Experimental results

When Cr2O3 (hexagonal) is measured, the Vickers hardness is 2300 kgf/mm². When Fe2B (film, approximate, boride layer grown on steel 45 by low-temperature salt-bath boriding) is measured, the Vickers hardness is 1700 kgf/mm². When TaSi2 (hexagonal, HV 0.1) is measured, the Vickers hardness is 1560 kgf/mm². Researchers measured Ce (298 K) and found that its Vickers hardness is 31 kgf/mm². Researchers measured FeB2 (microhardness of phase grains in Fe-B alloy) and found that its Vickers hardness is 2740 kgf/mm². Researchers measured Mo0.998Pt0.002 (300 K) and found that its Vickers hardness is 171 kgf/mm². Researchers measured TiC (fcc, 50 g load) and found that its Vickers hardness is 3000 kgf/mm². Researchers measured Co30.67Cr30.67Ni30.67Al8 (fcc) and found that its Vickers hardness is 183.4 kgf/mm².